Values from experiment

UO2 (ceramic, dense, fine-grained, typical value, 1273 K) by measurement -> thermal conductivity 3.2 W/(m K)
Sn (373 K) by measurement -> thermal conductivity 59 W/(m K)
BAs (cubic) by measurement -> thermal conductivity 1300 W/(m K)
Fe2VAl (polycrystal, total, mechanically alloyed and pulse-current sintered, 200-300 nm grains) by measurement -> thermal conductivity 15 W/(m K)